Fe2P (2p3/2, for P) | measured | core-level binding energy 129.5 eV
Pd (3d5/2, relative to Fermi level, for Pd) | measured | core-level binding energy 334.9 eV
Rb (2p3/2, for Rb) | measured | core-level binding energy 1804 eV
Ag (3p1/2, for Ag) | measured | core-level binding energy 602 eV
NaI (4p, for I) | measured | core-level binding energy 124.3 eV
SiO2 (O 1s, for O) | measured | core-level binding energy 533.4 eV
NaNO3 (N 1s, for N) | measured | core-level binding energy 407 eV
Si (Si 2p, for Si) | measured | core-level binding energy 99.3 eV
Mn3B4 (powder, Mn 3p, C 1s reference at 284 eV, for Mn) | measured | core-level binding energy 48.8 eV
TiO2 (P42/mnm, rutile, 2p3/2, natural V-bearing rutile, untreated, for Ti) | measured | core-level binding energy 458.5 eV
FeS2 (Pa-3, pyrite, 2p3/2, disulfide S2(2-) component, for S) | measured | core-level binding energy 162.9 eV
KOsO3N (3s, charging-corrected, relative to vacuum, for K) | measured | core-level binding energy 37.7 eV
RbCl (3d3/2, for Rb) | measured | core-level binding energy 112.1 eV
Ba7Nb3.8Cr0.2MoO20.1 (hexagonal perovskite-related, 3d5/2, for Nb) | measured | core-level binding energy 207.1 eV
CdF2 (4d, relative to vacuum, charging corrected, for Cd) | measured | core-level binding energy 17.4 eV
Sn (3s, for Sn) | measured | core-level binding energy 885.3 eV
WO3 (amorphous, film, 4f7/2, for W) | measured | core-level binding energy 36.1 eV
U (4p1/2, relative to Fermi level, for U) | measured | core-level binding energy 1273 eV
Cu2ZnSnS4 (3d3/2, for Sn) | measured | core-level binding energy 495.4 eV
Fe2O3 (2p3/2, for Fe) | measured | core-level binding energy 710.9 eV
MnO2 (2p3/2, for Mn) | measured | core-level binding energy 641.9 eV
NiO (2p3/2, main peak, lower component, for Ni) | measured | core-level binding energy 853.9 eV
CuInSe2 (film, 3d5/2, for Se) | measured | core-level binding energy 53.8 eV
RbCl (3p1/2, for Rb) | measured | core-level binding energy 247.8 eV
Pd (3d5/2, for Pd) | measured | core-level binding energy 334.6 eV
CeCO3F (bastnaesite, O 1s, survey scan; natural La-bearing mineral, for O) | measured | core-level binding energy 531.42 eV
TaN (Ta 4f, metallic TaN phase, for Ta) | measured | core-level binding energy 22.4 eV
Ag0.91Au0.09 (4d5/2, for Au) | measured | core-level binding energy 334.9 eV
Mg (L1, for Mg) | measured | core-level binding energy 89 eV
K2GeF6 (3p3/2, for Ge) | measured | core-level binding energy 129.2 eV
W (4d3/2, for W) | measured | core-level binding energy 255.8 eV
V2O5 (2p3/2, C 1s = 285.0 eV reference, for V) | measured | core-level binding energy 517.5 eV